According to lab measurements, TlTbTe2 (R-3m, α-NaFeO2 type) has a unit cell of a = 4.48 Å, c = 24.25 Å.

According to lab measurements, NaKMnSi4O10 (manaksite) has a unit cell of a = 6.99 Å, b = 8.22 Å, c = 10.01 Å.

In the laboratory, Mn2Ti4O (Fd-3m, Fe3W3C type (eta-carbide)) shows a unit cell of a = 11.29 Å.

According to lab measurements, Sb2Te3 (hexagonal) has a unit cell of a = 4.25 Å, c = 30.48 Å.

According to lab measurements, Fe6Ge5Li (monoclinic) has a unit cell of a = 8.74 Å, b = 5.04 Å, c = 14.84 Å.

According to lab measurements, HgCrO4 (P21/n setting) has a unit cell of a = 7.35 Å, b = 8.53 Å, c = 5.51 Å.

In the laboratory, Hg3NbF6 (P-3m1) shows a unit cell of a = 5.02 Å, c = 7.68 Å.

In the laboratory, LiTa3O8 (H (high-temperature), doubled b axis cell) shows a unit cell of b = 7.7 Å.

According to lab measurements, TiPt (α, B19) has a unit cell of b = 2.73 Å.

In the laboratory, Sr3Pr(PO4)3 (I-43d, powder, eulytite) shows a unit cell of a = 10.15 Å.

According to lab measurements, Ca3N2 (hexagonal) has a unit cell of a = 3.53 Å, c = 4.11 Å.

According to lab measurements, FeCr2Se4 (monoclinic, NiAs-related) has a unit cell of b = 3.6 Å.

According to lab measurements, BaHg (Pm-3m, CsCl type) has a unit cell of a = 4.12 Å.

In the laboratory, Th2Cu (I4/mcm, C16) shows a unit cell of a = 7.32 Å, c = 5.82 Å.

According to lab measurements, Cd0.96Zn0.04Te (approximate) has a unit cell of a = 6.46 Å.

According to lab measurements, BaTiO3 (Pm-3m, cubic perovskite, 393 K) has a unit cell of a = 4 Å.

In the laboratory, Mn1.98Cr0.02O3 (cubic high-temperature modification, 298 K) shows a unit cell of a = 9.41 Å.

In the laboratory, PbTeO3 (tetragonal) shows a unit cell of a = 5.3 Å.

According to lab measurements, TiPt (α, B19) has a unit cell of c = 4.79 Å.

In the laboratory, Cu0.92(UO2)2(PO4)2(H2O)8 (P4/n, metatorbernite) shows a unit cell of a = 6.97 Å, c = 17.28 Å.

According to lab measurements, Ti3Sb (D8_m) has a unit cell of a = 10.46 Å, c = 5.26 Å.

In the laboratory, SiO2 (high-cristobalite, high-temperature cubic form) shows a unit cell of a = 7.14 Å.

According to lab measurements, Hg3In2Te6 (F-43m, sphalerite type) has a unit cell of a = 6.28 Å.

In the laboratory, RuSr1.5Ca0.5PbCu2O8 (polycrystal, 1212 type, tetragonal, oxygen-deficient (8-delta), annealed at 890 C, <3% SrRuO3 impurity) shows a unit cell of a = 3.92 Å, c = 11.76 Å.